| compound | Vickers hardness [kgf/mm²], measured |
|---|---|
| Si3N4 (ceramic, reaction sintered, 2.0 kg load) | 1793 |
| Tb (10 kg load) | 46 |
| ThO2 ((111) face) | 750 |
| Nb2Be17 | 1000 |
| Cr2O3 (film, plasma-sprayed coating, some porosity, 0.2 kgf load) | 1894 |
| Zr (polycrystal, 298 K) | 110 |
| KB5O8(H2O)4 (10 g load, along a) | 59.7 |
| Al2O3 | 2300 |
| Ti (commercial-purity workpiece material) | 160 |
| Fe0.9582Rh0.0418 (188 K) | 135 |
| Ta0.8975W0.1025 (polycrystal, annealed powder-metallurgy wire, 298 K) | 210 |
| Pt0.901Au0.099 (before ageing, approximate, 10 wt% Au) | 135 |
| Al2O3 (ceramic, representative value for sintered bodies) | 1600 |
| TiO2 (tetragonal, typical literature value) | 1280 |
| Ni (film, electroplated coating on sintered Cu alloy, average value) | 600 |
| V3N (hexagonal β, microhardness, approximate) | 1900 |
| Dy (hcp, 10 kg load) | 44 |
| Fe75Si10B15 (amorphous, melt-spun wire) | 1023 |
| TaC (Fm-3m, NaCl type, 50 g load) | 1800 |
| HfC (cubic) | 2600 |
| SiC | 2580 |
| SiB6 (HV 0.1) | 2300 |
| SiC (ceramic, pressureless sintered) | 2900 |
| C (Fd-3m, (111) face, diamond, natural type IIa, 1 kg load, along <110>, 293 K) | 7800 |
| Pt0.979W0.021 (annealed at 1200 C) | 100 |
| C (Fd-3m, polycrystal, diamond, sintered) | 7000 |
| Ni70B20Si10 (amorphous) | 950 |
| Ti (polycrystal, high-purity iodide titanium, remelted, worked and annealed) | 105 |
| TiB2 (hexagonal, HV 0.05) | 3400 |
| Nd (as cast, 293 K) | 35 |
| CrB2 (approximate, bulk or coating) | 1800 |
| Mo0.9739Os0.0261 (411 K) | 218 |